Measurements on Mo (older Pb reference scale, 2400 K) yield a Seebeck coefficient of 2.87 μV/K.

Measurements on La (1000 K) yield a Seebeck coefficient of -1.7 μV/K.

By experiment, one obtains for TiSi a Seebeck coefficient of 2.4 μV/K.

By experiment, one obtains for Cu2ZnSnS4 (film, 3.4e+19 carriers per cm³, p-type, chemical dip film annealed at 200 C) a Seebeck coefficient of 86 μV/K.

By experiment, one obtains for Ga (polycrystal, orthorhombic, solid, near the melting point) a Seebeck coefficient of -1 μV/K.

By experiment, one obtains for MnO2 (P42/mnm, 4.8e+19 carriers per cm³, β, rutile type, n-type, approximate value, 298 K) a Seebeck coefficient of -80 μV/K.

By experiment, one obtains for Mg2Si0.6Sn0.4 (polycrystal, 1.8e+20 carriers per cm³, n-type, Sb-doped, Mg excess, 298 K) a Seebeck coefficient of -108 μV/K.

By experiment, one obtains for BaMoO3 (perovskite, 1000 K) a Seebeck coefficient of -30 μV/K.

By experiment, one obtains for Bi2Te3 (film, 9.5e+20 carriers per cm³, n-type, layered sputtered film, 298 K) a Seebeck coefficient of -70 μV/K.

Measurements on Cu2Se (p-type, holes 1.4-1.7e20 per cm3, 298 K) yield a Seebeck coefficient of 135 μV/K.

Measurements on ScSi yield a Seebeck coefficient of -5.2 μV/K.

Measurements on Sr2ScCoPO3 (298 K) yield a Seebeck coefficient of -12 μV/K.